Reported measurements

Measurements on Fe1.50Cr0.50O3 (α (haematite), sextet, for Fe, 300 K) yield a hyperfine field of 51 T. Measurements on BaFe10Mn2O19 (powder, hexaferrite, 2a site, for Fe, 300 K) yield a hyperfine field of 49 T. Measurements on Fe (pure iron host, for Fe) yield a hyperfine field of 34 T. By experiment, one obtains for Y2Co17 (hexagonal, for Y, 4.2 K) a hyperfine field of 10 T. Measurements on Fe3O4 (powder, magnetite, outer sextet, tetrahedral Fe3+ site; sample partly oxidised, for Fe, 298 K) yield a hyperfine field of 49 T. By experiment, one obtains for Y2Fe14B (4c site, for Fe, 4.2 K) a hyperfine field of 32 T. Measurements on Pr2Ba4Cu7O14.5 (powder, other inequivalent planar Cu site, field 61 deg from EFG axis, for Cu, 1.7 K) yield a hyperfine field of 9.6 T. By experiment, one obtains for Li0.345Zn0.31Fe2.345O4 (spinel, A-site, for Fe, 300 K) a hyperfine field of 48 T. Measurements on Fe4N (γ', site II (2 N neighbours), cube-face normal perpendicular to magnetization, for Fe) yield a hyperfine field of 22 T. By experiment, one obtains for Fe0.55Mn0.45 (powder, fcc, mean of field distribution, disordered quenched alloy, nominal composition, for Fe, 298 K) a hyperfine field of 2.8 T. By experiment, one obtains for Gd0.2Nd0.8Fe4B4 (Gd site, below magnetic ordering temperature; rare-earth content actually 1+epsilon, for Gd) a hyperfine field of 26 T. Measurements on Y3Al0.4Cr0.4Fe4.2O12 (Ia-3d, powder, garnet, tetrahedral (d) site, for Fe, 298 K) yield a hyperfine field of 36 T. Measurements on Gd3Fe62B14 (subspectrum Fe3, site not assigned, multiphase sample, for Fe, 300 K) yield a hyperfine field of 18 T. By experiment, one obtains for FeNi3 (average field, fully disordered, order parameter S = 0, for Fe) a hyperfine field of 30 T. Measurements on Zn0.075Fe2.925O4 (powder, spinel, tetrahedral A site, fine co-precipitated powder, for Fe, 298 K) yield a hyperfine field of 48 T. Measurements on FeSn1.95Sb0.05 (for Sn, 300 K) yield a hyperfine field of 2.5 T. By experiment, one obtains for Fe2O3 (γ (maghemite), typical value for larger-grained material, for Fe, 300 K) a hyperfine field of 50 T. By experiment, one obtains for YFeO3 (powder, perovskite, in milled and annealed mixture with hematite, for Fe, 298 K) a hyperfine field of 50 T. By experiment, one obtains for Fe2O3 (R-3c, hematite, weakly ferromagnetic state, for Fe, 298 K) a hyperfine field of 52 T. Measurements on Gd(Fe0.83Al0.17)12 (I4/mmm, ThMn12 type, average over sites, annealed at 450 C, for Fe, 298 K) yield a hyperfine field of 23 T. By experiment, one obtains for Lu6Fe23 (cubic, f2 site, before hydrogen absorption, for Fe) a hyperfine field of 24 T. By experiment, one obtains for FeOOH (goethite, Fe3+ sextet, for Fe, 4.2 to 77 K) a hyperfine field of 50 T. By experiment, one obtains for Fe0.924Mn0.076 (polycrystal, bcc, Fe with 2 or more Mn nearest neighbours, for Fe, 298 K) a hyperfine field of 29 T. By experiment, one obtains for Ni (57Fe probe in Ni host, for Fe, 0 K) a hyperfine field of 28 T.